formula, source, density [g/cm³]
"CaWO4 (scheelite, tetragonal, given as specific gravity)", experimental, 6.1
P3N3Cl6 (298 K), experimental, 1.98
MnS2 (specific gravity relative to water), experimental, 3.463
"NiO (trigonal, X-ray density, 300 K)", experimental, 6.853
NbI5 (monoclinic), experimental, 5.11
PbTeO3 (orthorhombic (plumbotellurite)), experimental, 7.16
LiI, experimental, 4.08
Mo0.752Nb0.248 (298 K), experimental, 9.828
"KClO3 (monoclinic, 293 K)", experimental, 2.338
Zn2B6O11(H2O)3.5 (powder), experimental, 2.65
"Al2O3 (amorphous, film, anodic oxide on Al)", experimental, 3.1
"Na3AlF6 (P21/c, α, cryolite)", experimental, 2.97